Measurements on ZnSe (film, (001) face, Ga-rich interface, Ga/As XPS intensity ratio 1.5, with GaAs) yield a size of the valence band offset of 1 eV. Measurements on La2Hf2O7 (film, with Si, Si's edge is higher) yield a size of the valence band offset of 2.4 eV. Measurements on Ge (film, (111) face, Ge on GaAs (111)Ga (2x2), 20 A Ge, with GaAs, Ge's edge is higher) yield a size of the valence band offset of 0.46 eV. By experiment, one obtains for LaAlO3 (film, with Si) a size of the valence band offset of 2.6 eV.